formula, source, formation enthalpy [kJ/mol]
Mn5Si3 (298 K), experimental, -201
"HgS (black, 298.15 K)", experimental, -54
NaH2PO2 (298 K), experimental, -839
CuTlSe2 (298 K), experimental, -97
"CaSO4 (insoluble form, 298 K)", experimental, -1430
"SiC (α (hexagonal), 298 K)", experimental, -72
"VI3 (hexagonal, 298 K)", experimental, -280
Y2(SeO3)3 (298.15 K), experimental, -2830